{"formula": "Cu (mean, mostly over 0-100 C)", "source": "experimental", "linear thermal expansion coefficient [10⁻⁶/K]": 16.5}
{"formula": "Ni (900 K)", "source": "experimental", "linear thermal expansion coefficient [10⁻⁶/K]": 17.1}
{"formula": "LaB6 (true coefficient, from linear fit in T over 273-973 K, 293 K)", "source": "experimental", "linear thermal expansion coefficient [10⁻⁶/K]": 5.55}
{"formula": "Mg (polycrystal, recommended, averaged from single-crystal data, 900 K)", "source": "experimental", "linear thermal expansion coefficient [10⁻⁶/K]": 37.6}
{"formula": "LiNbO3 (mean linear coefficient, 1073 to 1273 K)", "source": "experimental", "linear thermal expansion coefficient [10⁻⁶/K]": 15}
{"formula": "Al6Si2O13 (ceramic, mullite, ceramic of density 2.80 g/cm3, 298 to 1273 K)", "source": "experimental", "linear thermal expansion coefficient [10⁻⁶/K]": 5.3}
{"formula": "Ti (polycrystal, 99.4 wt.% purity, mean over wide range, 293 to 1473 K)", "source": "experimental", "linear thermal expansion coefficient [10⁻⁶/K]": 11.1}
{"formula": "SiO2 (α-quartz, in the basal plane, 829 K)", "source": "experimental", "linear thermal expansion coefficient [10⁻⁶/K]": 73.4}
{"formula": "ZrSiO4 (ceramic, zircon, refractory brick, 293 to 1823 K)", "source": "experimental", "linear thermal expansion coefficient [10⁻⁶/K]": 4.2}
{"formula": "YBa2Cu3O7 (ceramic, sintered; oxygen content printed only as Ox, 323 to 723 K)", "source": "experimental", "linear thermal expansion coefficient [10⁻⁶/K]": 11.5}
{"formula": "W (approximate, 873 to 1673 K)", "source": "experimental", "linear thermal expansion coefficient [10⁻⁶/K]": 6}
{"formula": "HfC (Fm-3m, B1)", "source": "experimental", "linear thermal expansion coefficient [10⁻⁶/K]": 6.59}
{"formula": "Al2O3 (R-3c, sapphire, 70 K)", "source": "experimental", "linear thermal expansion coefficient [10⁻⁶/K]": 0.5154}
{"formula": "Cd (along c, 500 K)", "source": "experimental", "linear thermal expansion coefficient [10⁻⁶/K]": 41.9}
{"formula": "H2O (ice, ice, temperature not stated exactly, 273 K)", "source": "experimental", "linear thermal expansion coefficient [10⁻⁶/K]": 51}
{"formula": "MgAl2O4 (Fd-3m, spinel)", "source": "experimental", "linear thermal expansion coefficient [10⁻⁶/K]": 7.79}
{"formula": "HfC (cubic, 293 to 1073 K)", "source": "experimental", "linear thermal expansion coefficient [10⁻⁶/K]": 6.2}
{"formula": "NiTi (martensite, typical value for wire)", "source": "experimental", "linear thermal expansion coefficient [10⁻⁶/K]": 6.6}
{"formula": "Ti3GeC2 (312 MAX phase, along a)", "source": "experimental", "linear thermal expansion coefficient [10⁻⁶/K]": 8.5}
{"formula": "HfB2 (P6/mmm, AlB2 type, 298 to 773 K)", "source": "experimental", "linear thermal expansion coefficient [10⁻⁶/K]": 5.26}
{"formula": "U (α, along c, 293 to 773 K)", "source": "experimental", "linear thermal expansion coefficient [10⁻⁶/K]": 27.6}
{"formula": "Al (face-centered cubic)", "source": "experimental", "linear thermal expansion coefficient [10⁻⁶/K]": 23.9}
{"formula": "MgTi2O5 (pseudobrookite, along c)", "source": "experimental", "linear thermal expansion coefficient [10⁻⁶/K]": 2}
{"formula": "Fe (273 to 373 K)", "source": "experimental", "linear thermal expansion coefficient [10⁻⁶/K]": 12.5}